Experimental results

Task: give the experimental result for Cr (1273 K).
Answer: thermal conductivity 62.3 W/(m K)

Q: What thermal conductivity has been measured for C (Fd-3m, film, diamond, CVD polycrystalline, tangential to film)?
A: 1610 W/(m K).

Q: What thermal conductivity has been measured for C (graphite, pyrolytic, along c, 500 K)?
A: 5.4 W/(m K).

Q: What thermal conductivity has been measured for Cu26V2Sn6S32 (colusite, lowest value obtained among samples, 300 K)?
A: 0.4 W/(m K).

Q: What thermal conductivity has been measured for AlN (film, 100 nm sputtered film on Si(100), through-thickness, 298 K)?
A: 1.7 W/(m K).

Task: give the experimental result for Mo3Al.
Answer: thermal conductivity 32.1 W/(m K)

Q: What thermal conductivity has been measured for Cr3B4 (293 K)?
A: 20.5 W/(m K).

Task: give the experimental result for AlN (ceramic, substrate material).
Answer: thermal conductivity 200 W/(m K)

Task: give the experimental result for Si0.8Ge0.2 (polycrystal, p-type, ball-milled nanostructured bulk, total, 1073 K).
Answer: thermal conductivity 2.5 W/(m K)

Task: give the experimental result for Er (polycrystal, 173.2 K).
Answer: thermal conductivity 14 W/(m K)

Q: What thermal conductivity has been measured for U0.8Pu0.2N (1000 K)?
A: 18.3 W/(m K).

Q: What thermal conductivity has been measured for TiS2 (3.4e+20 carriers per cm³, n-type, total, in the basal plane, 300 K)?
A: 4.45 W/(m K).

Q: What thermal conductivity has been measured for Be (373 K)?
A: 170.7 W/(m K).

Task: give the experimental result for ThC2 (573 K).
Answer: thermal conductivity 20.9 W/(m K)

Task: give the experimental result for Al2SiO5 (kyanite, along c, 311 K).
Answer: thermal conductivity 17.31 W/(m K)

Q: What thermal conductivity has been measured for CsBi4Te6 (polycrystal, dense pellets, total, 298 K)?
A: 1.5 W/(m K).